Measured properties

Q: What defect level below the conduction band has been measured for Si (electron-irradiated, for vacancy-phosphorus centre (E-centre))?
A: 0.43 eV.

Task: give the experimental result for Si (donor, neutral charge state, for S pair).
Answer: defect level below the conduction band 0.18 eV

Q: What defect level below the conduction band has been measured for Si (Er implanted, no O co-implant, for Er-defect complex)?
A: 0.2 eV.

Task: give the experimental result for C (Fd-3m, diamond, donor, approximate value, for P).
Answer: defect level below the conduction band 0.57 eV

Q: What defect level below the conduction band has been measured for Si (single acceptor, 0/- transition, for divacancy)?
A: 0.42 eV.

Q: What defect level below the conduction band has been measured for Si (for Li)?
A: 0.033 eV.

Task: give the experimental result for Si (acceptor (-/0), for C interstitial).
Answer: defect level below the conduction band 0.1 eV

Task: give the experimental result for FeSi2 (Cmce, film, β, acceptor, epitaxial on Si(111), reactive deposition epitaxy, for Si vacancy, 77 K).
Answer: defect level below the conduction band 0.896 eV

Q: What defect level below the conduction band has been measured for Si (electron trap, n-type, Mo in-diffused, for Mo)?
A: 0.58 eV.

Q: What defect level below the conduction band has been measured for Ge (donor, for Li)?
A: 0.0093 eV.

Task: give the experimental result for C (diamond, donor, substitutional, for P).
Answer: defect level below the conduction band 0.6 eV

Task: give the experimental result for Si (interstitial Fe-substitutional Pd pair, assignment assumed, for Fe-Pd pair).
Answer: defect level below the conduction band 0.32 eV

Task: give the experimental result for Si (0/+ transition, for boron interstitial).
Answer: defect level below the conduction band 0.12 eV

Task: give the experimental result for GaN (film, n-type m-plane, tentative assignment to carbon, for C).
Answer: defect level below the conduction band 3.3 eV

Task: give the experimental result for GaAs (F-43m, zincblende, donor, for Te).
Answer: defect level below the conduction band 0.00589 eV

Q: What defect level below the conduction band has been measured for Si (floating-zone n-type, irradiated, for phosphorus-vacancy pair (E center))?
A: 0.4 eV.

Task: give the experimental result for Si (for Er).
Answer: defect level below the conduction band 0.15 eV

Q: What defect level below the conduction band has been measured for Si (electron trap, for Fe-V-P complex (V = vacancy))?
A: 0.199 eV.

Task: give the experimental result for SiC (P63mc, film, 4H, acceptor, cubic Si site, for Ti).
Answer: defect level below the conduction band 0.17 eV

Q: What defect level below the conduction band has been measured for Si (donor (0/+), interstitial Ti, tentative assignment, for TiH complex)?
A: 0.34 eV.

Q: What defect level below the conduction band has been measured for Si (irradiated, negatively charged state, EPR centre G16, tentative assignment, for carbon-oxygen-divacancy complex (CO + V2))?
A: 0.43 eV.

Q: What defect level below the conduction band has been measured for Si (donor, shallow, for Sb)?
A: 0.043 eV.

Q: What defect level below the conduction band has been measured for Ge (double donor, second ionisation level, for Te)?
A: 0.3 eV.

Task: give the experimental result for GaN (acceptor, radiation defect, for N interstitial).
Answer: defect level below the conduction band 1 eV

Task: give the experimental result for Si (donor, substitutional on Si site, for P).
Answer: defect level below the conduction band 0.05 eV

Q: What defect level below the conduction band has been measured for Si (acceptor (0/-), isolated atomic hydrogen, for H)?
A: 0.6 eV.

Task: give the experimental result for GaP (F-43m, zincblende, donor, for Se).
Answer: defect level below the conduction band 0.102 eV

Task: give the experimental result for Si (donor, shallower of two charge states, originally assigned to isolated S, for S pair).
Answer: defect level below the conduction band 0.18 eV

Task: give the experimental result for Ge (double acceptor -/2-, substitutional, apparent activation energy, for Ti).
Answer: defect level below the conduction band 0.228 eV

Q: What defect level below the conduction band has been measured for Si (single donor, interstitial Ti, for Ti)?
A: 0.27 eV.

Q: What defect level below the conduction band has been measured for Si (acceptor, interstitial, for Ru)?
A: 0.22 eV.

Q: What defect level below the conduction band has been measured for Si (n-type, electron-irradiated, tentative assignment, for vacancy-phosphorus pair, 21 K)?
A: 0.43 eV.